Experimental results

formula & method & thermal conductivity [W/(m K)] \\
\hline
Ta & experiment & 55.25 \\
Cu & experiment & 365 \\
Al2O3 (ceramic, >99% Al2O3, unirradiated, 293 K) & experiment & 34 \\
LiYb0.05Y0.95F4 (along c, 150 K) & experiment & 9.6 \\